Values from experiment

## SiS2 (298 K)
Lab-measured results
density: 2020 kg/m³

## Mn (100 K)
Lab-measured results
density: 7530 kg/m³